- Cu2Sb (P4/nmm, at 640 nm, cuprostibite, R1 of anisotropic polished section, natural mineral): reflectance (experimental) 52.9 %